[measured] Mg3(PO4)2(H2O)8 (C2/m, at 589 nm, bobierrite, greatest principal value): refractive index = 1.543
[measured] Si: refractive index = 3.415
[measured] Si3N4 (amorphous, film, at 248 nm): refractive index = 2.28
[measured] SiO2 (amorphous, at 700 nm, silica glass): refractive index = 1.455
[measured] CaAl2Si2O8 (P21212, at 589 nm, orthorhombic, least principal value): refractive index = 1.553
[measured] SiO2 (at 100000 nm, in the basal plane): refractive index = 2.1265
[measured] Na16(Si4O6(OH)5)2(Si8O15(OH)6)(OH)10(H2O)28 (C2, at 589 nm, revdite, natural, Lovozero, greatest principal value): refractive index = 1.49
[measured] GaAs0.75P0.25 (polycrystal, at 2070 nm, Se- or Te-doped, n~1e18 cm-3, 300 K): refractive index = 3.24